Q: What density has been measured for CaSiO3 (powder, wollastonite)?
A: 2.85 g/cm³.

Task: give the experimental result for Na3PO4(H2O)12 (given as specific gravity).
Answer: density 1.62 g/cm³